Measured properties

composition	density (measured) [g/cm³]
(Mn0.983Fe0.017)2O3 (Ia-3, bixbyite, from X-ray cell)	5
Cu5FeS6 (P63/mmc, idaite, calculated from cell)	4.2
HgTlSb4S7 (vaughanite, calculated from the unit cell)	5.6
Ca10(SiO4)3(SO4)3F2 (fluorellestadite)	3.1
Mn (cubic)	7.3
Mg3(SO4)B2O4(OH)2(H2O)4 (Pnma, sulfoborite)	2.4
Se (hexagonal, from specific gravity)	4.8
ErSF (P63/mmc, hexagonal β)	6.3